According to lab measurements, Pt (Fm-3m, fcc, visible light) has a reflectance of 70 %.
In the laboratory, Ni (at 600 nm, polished mirror) shows a reflectance of 65 %.
In the laboratory, Mn0.99Fe0.01S (Fm-3m, at 546 nm, alabandite) shows a reflectance of 23 %.
In the laboratory, Rh (film, at 650 nm, freshly evaporated mirror coating, 293 K) shows a reflectance of 81 %.
In the laboratory, TlCu7Se4 (at 700 nm, crookesite, R2, natural mineral, polished section) shows a reflectance of 39 %.
According to lab measurements, Cu5FeS4 (at 470 nm, bornite) has a reflectance of 17 %.
In the laboratory, Pb19Sb13S35Cl7 (at 440 nm, ardaite, R1, polarised, natural mineral) shows a reflectance of 31 %.
According to lab measurements, Ag (film, at 450 nm, chemically deposited, fresh thick layer) has a reflectance of 91 %.
In the laboratory, TiO2 (P42/mnm, at 400 nm, rutile, natural mineral, unpolarised light, mean over grains) shows a reflectance of 25 %.
According to lab measurements, PtS (cooperite, in air) has a reflectance of 39 %.
In the laboratory, Fe9S10 (at 589 nm, pyrrhotite, hexagonal, in the basal plane) shows a reflectance of 36 %.
In the laboratory, TlFe2S3 (at 580 nm, picotpaulite, R2, higher reflectance of polished section) shows a reflectance of 32 %.
In the laboratory, V7S8 (P3221, at 400 nm, eliopoulosite, natural mineral, e' ray (partial extraordinary, not exactly along c)) shows a reflectance of 33 %.
In the laboratory, AgAsS2 (C2/c, at 580 nm, smithite, R1, lower polarised reflectance) shows a reflectance of 33 %.
In the laboratory, Cu2Sb (P4/nmm, at 640 nm, cuprostibite, R1 of anisotropic polished section, natural mineral) shows a reflectance of 53 %.
According to lab measurements, TiO2 (at 21000 nm, reststrahlen peak maximum, 298 K) has a reflectance of 91 %.
According to lab measurements, Fe (at 700 nm, polished surface, 293 K) has a reflectance of 60 %.
According to lab measurements, FeSbS (P21/c, at 640 nm, gudmundite, R2, higher of two polarisations, natural mineral) has a reflectance of 54 %.
According to lab measurements, Cu26Fe4Ge4S32 (at 580 nm, germanite, natural mineral, polished section) has a reflectance of 22 %.
In the laboratory, Pt (at 576 nm, specular) shows a reflectance of 65 %.
According to lab measurements, Cu3AsS4 (at 588 nm, enargite, natural mineral, As partly replaced by Sb, least principal value) has a reflectance of 24 %.
According to lab measurements, PdBi (at 480 nm, sobolevskite, R1, lower reflectance of anisotropic grain) has a reflectance of 47 %.
In the laboratory, Au (film, at 397 nm) shows a reflectance of 41 %.
According to lab measurements, CoAsS (Pa-3, cobaltite, green light) has a reflectance of 52 %.
According to lab measurements, Mg0.605Al0.395 (film, at 491 nm, δ, vaporized on glass, 298 K) has a reflectance of 68 %.
In the laboratory, Ag3AsS3 (at 420 nm, proustite, minimum) shows a reflectance of 37 %.
In the laboratory, W (at 121.6 nm, 0.025 mm foil, near-normal incidence, 298 K) shows a reflectance of 25 %.
According to lab measurements, Tl2Sb6As4S16 (Pna21, at 640 nm, pierrotite, R1, lower reflectance of polished section) has a reflectance of 29 %.
In the laboratory, Ag5SbS4 (Cmc21, at 580 nm, stephanite, R2, higher polarised reflectance) shows a reflectance of 28 %.
In the laboratory, Cu0.58Ni0.42 (at 589.3 nm, composition converted from 40 vol% Ni) shows a reflectance of 56 %.
According to lab measurements, Bi (R-3m, red light, mean over orientations, natural mineral) has a reflectance of 65 %.
According to lab measurements, AsSbS3 (P21/c, at 580 nm, getchellite, R1, lower of two polarisations) has a reflectance of 26 %.